{"formula": "CoCO3 (R-3c, calcite)", "source": "experimental", "Néel temperature [K]": 18}
{"formula": "Pd2MnAl (Pm-3m, cubic)", "source": "experimental", "Néel temperature [K]": 240}
{"formula": "CeMnSi (P4/nmm, PbFCl type)", "source": "experimental", "Néel temperature [K]": 228}
{"formula": "SrFe2As2 (Fe sublattice, undoped)", "source": "experimental", "Néel temperature [K]": 220}
{"formula": "Tb0.803Pr0.197 (R-3m, Sm-type)", "source": "experimental", "Néel temperature [K]": 130.5}
{"formula": "Fe2O3 (α, canted antiferromagnet)", "source": "experimental", "Néel temperature [K]": 958}
{"formula": "ErBa2Cu3O6.6 (Er sublattice ordering)", "source": "experimental", "Néel temperature [K]": 0.48}
{"formula": "Ca2Ru0.97Mn0.03O4 (zero applied current)", "source": "experimental", "Néel temperature [K]": 125}
{"formula": "RbFeSe2 (C2/c)", "source": "experimental", "Néel temperature [K]": 250}
{"formula": "Eu (cubic sites)", "source": "experimental", "Néel temperature [K]": 90.4}
{"formula": "HoAlO3 (Pnma, orthorhombic)", "source": "experimental", "Néel temperature [K]": 0.16}
{"formula": "GeCo2O4 (spinel)", "source": "experimental", "Néel temperature [K]": 21}
{"formula": "CoF2 (P42/mnm, rutile, weighted mean of several measurement methods)", "source": "experimental", "Néel temperature [K]": 40}
{"formula": "Sr2GdRuO6 (double perovskite)", "source": "experimental", "Néel temperature [K]": 36}
{"formula": "CeMo6Se8 (approximate; magnetic ordering, probably antiferromagnetic)", "source": "experimental", "Néel temperature [K]": 0.4}
{"formula": "Cu2.85Zn0.15Mo2O9 (nominal 5.0% Zn, zero field, rounded specific heat peak)", "source": "experimental", "Néel temperature [K]": 4}